Experiment gives Sr0.19Pb1.81GeSe4 (cubic) a unit cell of a = 14.618 Å. Experiment gives GeTe2 (cubic) a unit cell of a = 11.09 Å. Experiment gives GaLi2 a unit cell of a = 4.562 Å, b = 9.542 Å, c = 4.364 Å. Experiment gives P4S5 (β, monoclinic) a unit cell of a = 6.389 Å, b = 10.966 Å, c = 6.613 Å. Experiments find that NiB (orthorhombic) has a unit cell of a = 2.925 Å, b = 7.396 Å, c = 2.966 Å. Experiments find that KMn0.9Ni0.1F3 (tetragonal, pseudocubic perovskite subcell, 150 K) has a unit cell of a = 4.163 Å. Experiment gives KFeF3 (perovskite type) a unit cell of a = 4.12 Å. Experiments find that Ru (surface lattice constant of (0001)) has a unit cell of a = 2.71 Å. Experiment gives Al2Si2O5(OH)4 (livesite (fireclay mineral), disordered layer stacking) a unit cell of a = 5.1 Å, b = 8.9 Å, c = 7.4 Å. Experiments find that CuY3SiS7 (hexagonal) has a unit cell of a = 9.854 Å. Experiments find that CoHf2 (Fd-3m, E9_3) has a unit cell of a = 12.067 Å. Experiment gives Rb (Im-3m, bcc) a unit cell of a = 5.585 Å. Experiments find that MnO2 (ε, hexagonal) has a unit cell of a = 2.8 Å, c = 4.45 Å. Experiment gives CdIn2Se4 (a = c, 298 K) a unit cell of a = 5.823 Å. Experiment gives TeO2 (tetragonal) a unit cell of a = 4.8 Å. Experiment gives CaSO4(H2O)0.67 (monoclinic I2) a unit cell of a = 12.028 Å, b = 6.927 Å, c = 12.674 Å. Experiments find that NbN (face centered cubic) has a unit cell of a = 4.39 Å. Experiments find that SmPt0.5Ga3.5 (I4/mmm, BaAl4 type) has a unit cell of a = 4.256 Å, c = 9.965 Å. Experiments find that Cu2GeS3 (orthorhombic) has a unit cell of a = 11.321 Å, b = 3.766 Å, c = 5.21 Å. Experiment gives Ti2FeRu3Rh2B2 (P4/mbm, 298 K) a unit cell of a = 9.159 Å, c = 2.959 Å. Experiments find that Eu3Rh8B6 has a unit cell of a = 5.537 Å, b = 9.847 Å, c = 17.099 Å. Experiments find that Cr7C3 (hexagonal) has a unit cell of a = 13.9 Å, c = 4.52 Å. Experiment gives Sc12Ga10O33 (orthorhombic) a unit cell of a = 13.85 Å, b = 9.8 Å, c = 9.85 Å. Experiments find that TaH0.08 (body-centred cubic) has a unit cell of a = 3.316 Å. Experiments find that CaZr(PO4)2 (orthorhombic) has a unit cell of a = 14.488 Å, b = 6.721 Å, c = 6.235 Å. Experiment gives Pd1.5MnSb a unit cell of a = 6.338 Å. Experiments find that GdVO4 (I41/amd) has a unit cell of a = 7.213 Å, c = 6.348 Å. Experiment gives Cr(PO3)3 (E form, hexagonal) a unit cell of a = 11.017 Å, c = 9.381 Å. Experiment gives ZnCr2Se4 (Fd-3m, spinel) a unit cell of a = 10.494 Å. Experiments find that Na2CrO4 (P63/mmc, high-temperature hexagonal, high-temperature form) has a unit cell of a = 5.691 Å, c = 7.478 Å. Experiments find that CrCl3 (D0_4) has a unit cell of c = 17.3 Å. Experiment gives NaLuGeO4 (olivine-like) a unit cell of a = 11.277 Å, b = 6.354 Å, c = 5.241 Å.